Laboratory data

Experiment gives LaB3O6 (C2/c, X-ray density) a density of 4.2 g/cm³.
Experiment gives YbH3 (fcc) a density of 8.33 g/cm³.
Experiments find that NaB5O6(OH)4(H2O)3 (sborgite, calculated from X-ray cell) has a density of 1.72 g/cm³.
Experiment gives (NH4)2Se(SO3)2 a density of 2.24 g/cm³.